By experiment, one obtains for RhSb3 (Im-3, skutterudite, incongruent (peritectic temperature)) a melting point of 900 °C.
Measurements on BN yield a melting point of 2970 °C.